## CdI2 (CdI2 type)
Measured results
melting point: 663 K

## H2 (solid, pure para-hydrogen)
Measured results
melting point: 14 K

## CsCl (Fm-3m, NaCl type)
Measured results
melting point: 915 K

## UB4
Measured results
melting point: 2800 K

## Mg3(PO4)2 (monoclinic)
Measured results
melting point: 1630 K

## TiO (β)
Measured results
melting point: 2020 K

## Cu2GeSe3
Measured results
melting point: 1030 K

## ZnBr2
Measured results
melting point: 675 K

## Gd2O3
Measured results
melting point: 2620 K

## Se
Measured results
melting point: 494 K

## HfC
Measured results
melting point: 4160 K

## As (R-3m, α-As)
Measured results
melting point: 1090 K

## Ag2S (cubic f.c.)
Measured results
melting point: 1100 K

## Nb (very pure sample)
Measured results
melting point: 2770 K

## Al6Si2O13 (ceramic, mullite)
Measured results
melting point: 2100 K

## AgFeSe2
Measured results
melting point: 1010 K

## TeO2 (tetragonal)
Measured results
melting point: 1000 K

## Li2Si2O5 (liquidus; incongruent melting within 1 K of it)
Measured results
melting point: 1310 K

## NaClO4
Measured results
melting point: 753 K

## CaAl2Si2O8 (liquidus temperature)
Measured results
melting point: 1820 K

## TiCl4
Measured results
melting point: 249 K

## Fe0.947O
Measured results
melting point: 1650 K

## YbCl3
Measured results
melting point: 1140 K

## Cu2ZnSiTe4
Measured results
melting point: 973 K

## NbF5
Measured results
melting point: 349 K

## NO2 (solid)
Measured results
melting point: 264 K

## VCl4
Measured results
melting point: 248 K

## H2 (solid, deuterium (D2))
Measured results
melting point: 19 K

## CaCl2 (orthorhombic)
Measured results
melting point: 1060 K

## ClF3 (solid)
Measured results
melting point: 193 K

## Na2SiO3 (orthorhombic)
Measured results
melting point: 1360 K

## ZnSnAs2 (F-43m, sphalerite, high-temperature)
Measured results
melting point: 1050 K